Reported measurements

Tl (P63/mmc, hcp, 293 K) was studied experimentally, and its heat capacity equals 26.6 J/(mol K).
As measured, CsF (298 K) is found to have a heat capacity of 51.09 J/(mol K).
SiC (298 K) was studied experimentally, and its heat capacity equals 28.2 J/(mol K).
KNO3 (291 K) was studied experimentally, and its heat capacity equals 93 J/(mol K).
Ta (bcc, 293 K) was studied experimentally, and its heat capacity equals 25.2 J/(mol K).
As measured, Cu2O (mean over 0 to 100 C, 273 to 373 K) is found to have a heat capacity of 66.6 J/(mol K).
As measured, SiC (cubic, 298.17 K) is found to have a heat capacity of 26.88 J/(mol K).
As measured, RuO2 (298 K) is found to have a heat capacity of 56.52 J/(mol K).